| Crystal | Eg (eV) |
|---|---|
| Os₂Lu | 0 |
| LuSi | 0 |